In the laboratory, ZnBaLa2S5 (tetragonal) shows a unit cell of a = 7.982 Å, c = 13.671 Å.

According to lab measurements, Er0.22Au0.54In0.24 (Im-3m, alpha-Fe type) has a unit cell of a = 3.43 Å.